| composition | unit cell, experimental |
|---|---|
| Rb2NaScCl6 (Fm-3m, elpasolite (cubic K2NaAlF6 type)) | a = 10.364 Å |
| TaH0.8 (orthorhombic) | a = 4.727 Å, b = 4.779 Å, c = 3.43 Å |